{"formula": "Co2Ti (interdiffusion, 30-32 at% Ti, for Co-Ti, 1173 to 1413 K)", "source": "lab-measured", "activation energy of diffusion [kJ/mol]": 217.7}
{"formula": "Si (for Li, 1073 to 1623 K)", "source": "lab-measured", "activation energy of diffusion [kJ/mol]": 63.2}
{"formula": "Au (fcc, monovacancy term of two-exponential fit, for Au)", "source": "lab-measured", "activation energy of diffusion [kJ/mol]": 170}
{"formula": "Fe0.259Ni0.741 (for Ni, 1173 to 1473 K)", "source": "lab-measured", "activation energy of diffusion [kJ/mol]": 253}
{"formula": "TiO2 (representative literature value, for Ti)", "source": "lab-measured", "activation energy of diffusion [kJ/mol]": 253}
{"formula": "Pu (Fddd, γ, for Pu, 484 to 546 K)", "source": "lab-measured", "activation energy of diffusion [kJ/mol]": 118.4}
{"formula": "W (N2 pressure 1-25 torr, for N, 1273 to 2073 K)", "source": "lab-measured", "activation energy of diffusion [kJ/mol]": 150.3}
{"formula": "W (bcc, first term of two-exponential fit, for W, 1705 to 3409 K)", "source": "lab-measured", "activation energy of diffusion [kJ/mol]": 525.8}
{"formula": "Zr (for Li, 1048 to 1123 K)", "source": "lab-measured", "activation energy of diffusion [kJ/mol]": 141.1}
{"formula": "Co (polycrystal, fcc, ferromagnetic, for Co, 1045 to 1321 K)", "source": "lab-measured", "activation energy of diffusion [kJ/mol]": 273.8}
{"formula": "Cu (approximate value, for Zn)", "source": "lab-measured", "activation energy of diffusion [kJ/mol]": 171}
{"formula": "Be (polycrystal, for C)", "source": "lab-measured", "activation energy of diffusion [kJ/mol]": 158.6}
{"formula": "Al2O3 (preannealed in air, for O)", "source": "lab-measured", "activation energy of diffusion [kJ/mol]": 615}
{"formula": "Pd (low hydrogen concentration, for H)", "source": "lab-measured", "activation energy of diffusion [kJ/mol]": 22.8}
{"formula": "U0.906Mo0.094 (for U, 1073 to 1313 K)", "source": "lab-measured", "activation energy of diffusion [kJ/mol]": 138.2}
{"formula": "Zr (β, for H, 1143 to 1373 K)", "source": "lab-measured", "activation energy of diffusion [kJ/mol]": 35.76}
{"formula": "Fe2O3 (representative literature value, for O)", "source": "lab-measured", "activation energy of diffusion [kJ/mol]": 330}
{"formula": "SiO2 (quartz, dry, for O)", "source": "lab-measured", "activation energy of diffusion [kJ/mol]": 222}
{"formula": "Fe (γ, interstitial, for H)", "source": "lab-measured", "activation energy of diffusion [kJ/mol]": 38.5}
{"formula": "U (γ, chemical diffusion, solid solution range, for Si, 1123 to 1323 K)", "source": "lab-measured", "activation energy of diffusion [kJ/mol]": 188.4}
{"formula": "Cd (P63/mmc, hcp, for Cd, along c)", "source": "lab-measured", "activation energy of diffusion [kJ/mol]": 76.2}
{"formula": "Fe0.942Ni0.058 (polycrystal, for Ni, 1433 to 1663 K)", "source": "lab-measured", "activation energy of diffusion [kJ/mol]": 307.7}
{"formula": "Ag0.9979Pb0.0021 (for Ag, 973 to 1073 K)", "source": "lab-measured", "activation energy of diffusion [kJ/mol]": 178}
{"formula": "Fe (bcc, for C)", "source": "lab-measured", "activation energy of diffusion [kJ/mol]": 80}